## AlAs (300 K)
Lab-measured results
density: 3.729 g/cm³

## Ag8SiS6 (theoretical density from lattice parameters)
Lab-measured results
density: 6.21 g/cm³